La2NiMnO6 (film, double perovskite, on (001) SrTiO3, LaAlO3 and LSAT, approximate) by measurement -> Curie temperature 280 K